[measured] V3Ga (Pm-3n, A15, after long ordering anneal at 560 C, order parameter 0.98): superconducting temperature = 15.3 K
[measured] Sr0.17Bi2Se3 (zero resistance, zero field, nominal composition): superconducting temperature = 2.6 K
[measured] V3Si0.6Ge0.4: superconducting temperature = 8.7 K
[measured] Pd2.2S (quenched): superconducting temperature = 1.63 K
[measured] Hg0.8Tl0.2Ba2Ca2Cu3O8: superconducting temperature = 138 K
[measured] Cd: superconducting temperature = 0.51 K
[measured] Ti55Nb30Si12B3 (amorphous): superconducting temperature = 5 K
[measured] B2Ir3La (hP6 (CaCu5)): superconducting temperature = 1.65 K
[measured] YBa2Cu2.88Zn0.12O6.83 (orthorhombic 1-2-3, onset): superconducting temperature = 42 K
[measured] Y9Co7 (approximate value): superconducting temperature = 3 K
[measured] YBa2Cu3O7 (zero resistance): superconducting temperature = 91.5 K
[measured] TlBa2Ca2Cu3O9 (quenched, oxygen loss about 0.03 per formula, maximum): superconducting temperature = 120 K
[measured] URu2Si2 (approximate): superconducting temperature = 1.2 K
[measured] Al: superconducting temperature = 1.183 K
[measured] Bi2Sr2Ca2Cu3O10 (oxygen excess, O10+delta): superconducting temperature = 113 K
[measured] HoNi2B2C (I4/mmm, LuNi2B2C type): superconducting temperature = 8 K
[measured] La3Sb4: superconducting temperature = 0.2 K
[measured] PrOs4Sb12 (filled skutterdite): superconducting temperature = 1.85 K
[measured] Nb0.167Mo0.167Re0.167Ru0.167Ir0.167Pt0.167 (P63/mmc, hcp): superconducting temperature = 2.84 K
[measured] Nb0.986O0.014 (Im-3m, A2): superconducting temperature = 8.2 K
[measured] V3(Ga0.974Pb0.026) (Pm-3n, Cr3Si type): superconducting temperature = 13.2 K
[measured] Nb3Ge (film, reduced-Tc specimen, sputtered or CVD): superconducting temperature = 18.6 K
[measured] LaRuSn3 (Pm-3n, Pr3Rh4Sn13 type): superconducting temperature = 1.5 K
[measured] Re3Ta2 (P42/mnm, D8b): superconducting temperature = 1.4 K
[measured] In (EPT-76 assigned reference temperature): superconducting temperature = 3.4145 K
[measured] Pb3Th (cubic): superconducting temperature = 5.5 K
[measured] Ti0.50Nb0.25Mo0.25 (annealed 1100 C, quenched, cold drawn 99.9%; nominal composition): superconducting temperature = 4.3 K
[measured] Na2CsC60 (powder, fcc, nominal composition, sample 2, 9% shielding fraction): superconducting temperature = 14 K
[measured] Rb3C60 (Fm-3m, fcc): superconducting temperature = 29.6 K
[measured] MgB2 (film, B film annealed in Mg vapour, grains over 100 nm): superconducting temperature = 40 K
[measured] YBa1.92Sr0.08Cu3O7: superconducting temperature = 89 K
[measured] Mo0.25Ru0.75 (P63/mmc, A3): superconducting temperature = 2.6 K